Measured properties

PbZr0.52Ti0.48O3 (bulk, epsilon33, at 1 kHz, along c) by measurement -> static permittivity 730
Bi0.1Pb0.9Yb0.1Ti0.9O3 (ceramic) by measurement -> static permittivity 650
BaSm2Ti5O14 (ceramic, microwave frequency) by measurement -> static permittivity 77
Al2O3 (R-3c, ceramic, α (corundum), at 1 MHz, 99.5% Al2O3 ceramic) by measurement -> static permittivity 10.6
BiAlO3 (ceramic, rhombohedral, 298 K) by measurement -> static permittivity 94.2
Gd2O3 (amorphous, film, thick film) by measurement -> static permittivity 15.3
LiF (100 Hz to 10 GHz, 353 K) by measurement -> static permittivity 9.11
Gd2O3 (approximate value) by measurement -> static permittivity 18
BN (film, at 1 kHz, deposited on Cu, 523 K) by measurement -> static permittivity 4.4
Si3N4 (bulk) by measurement -> static permittivity 9.4
Pb(Zr0.53Ti0.47)O3 (ceramic, eps33 at constant stress, poled ceramic, 298 K) by measurement -> static permittivity 544
Bi12SiO20 (effective value for photorefractive grating) by measurement -> static permittivity 55
LiF (at about 10 MHz, constant stress, 293 K) by measurement -> static permittivity 9.036
KTaO3 (at 200 kHz, 298 K) by measurement -> static permittivity 242
Ba2NaNb5O15 (small AC field, along b, 298 K) by measurement -> static permittivity 242
Pb(Mg0.33333Nb0.66667)0.76Ti0.24O3 (perovskite, 298 K) by measurement -> static permittivity 3400
BaTiO3 (ceramic, piezoelectric ceramic) by measurement -> static permittivity 1700
BaTiO3 (ceramic, poled ceramic, clamped, along poling axis) by measurement -> static permittivity 1260
La2O3 (film, reactively sputtered, 100-200 nm thick) by measurement -> static permittivity 30
Nb2O5 (along b) by measurement -> static permittivity 30
GaAs (F-43m, zincblende) by measurement -> static permittivity 12.53
Si (Fd-3m, diamond, approximate) by measurement -> static permittivity 11.7
BeO (ceramic, at 1 MHz, sintered commercial ceramic) by measurement -> static permittivity 6.5
Ba2.9775MgTa2O9 (ceramic, at microwave frequencies, Ba-deficient) by measurement -> static permittivity 25